Laboratory data

## Na2SO4 (2p, for S)
Lab-measured results
core-level binding energy: 168.9 eV

## Yb2O3 (1s, referenced to C 1s at 285.0 eV, for O)
Lab-measured results
core-level binding energy: 529.5 eV

## CuIn(Se0.7S0.3)2 (film, 3d3/2, for In)
Lab-measured results
core-level binding energy: 452 eV

## Ho (4d, for Ho)
Lab-measured results
core-level binding energy: 160 eV